Q: What monoclinic angle β has been measured for K10P10O30(H2O)4?
A: 91.27 °.

Task: give the experimental result for S4N4(SO3F)2.
Answer: monoclinic angle β 108.89 °

Q: What monoclinic angle β has been measured for BaGeO3 (monoclinic)?
A: 112.28 °.

Q: What monoclinic angle β has been measured for SrGa2Ge2O8 (powder, paracelsian type)?
A: 90.43 °.

Task: give the experimental result for Li2TiO3 (β).
Answer: monoclinic angle β 100.21 °

Task: give the experimental result for Ba2MnO3.
Answer: monoclinic angle β 93.74 °

Task: give the experimental result for KAl3Si3O11 (powder, dehydroxylated muscovite, natural muscovite heated to 1095 °C, near structural breakdown).
Answer: monoclinic angle β 93.36 °

Task: give the experimental result for Pb2As2S5 (dufrénoysite).
Answer: monoclinic angle β 90.4 °

Task: give the experimental result for Na2CuGaF7 (monoclinic weberite type (Z = 8), 298 K).
Answer: monoclinic angle β 109.29 °

Q: What monoclinic angle β has been measured for Al2Si2O5(OH)4 (nacrite)?
A: 113.7 °.

Q: What monoclinic angle β has been measured for Na3In(PO4)2 (high-temperature, monoclinic)?
A: 90.295 °.

Q: What monoclinic angle β has been measured for NbOCl2 (NbOCl2 type)?
A: 105.2 °.

Q: What monoclinic angle β has been measured for Na2ZnSiO4 (monoclinic cell, Pa setting)?
A: 127 °.

Q: What monoclinic angle β has been measured for KNa3SrSi8O19(H2O)4.3 (TR04, rhodesite series)?
A: 91.81 °.

Q: What monoclinic angle β has been measured for Lu(PO3)3 (monoclinic C-form, Ic setting)?
A: 97.42 °.

Q: What monoclinic angle β has been measured for HAl(UO2)4(PO4)4(H2O)16 (sabugalite, monoclinic)?
A: 96.161 °.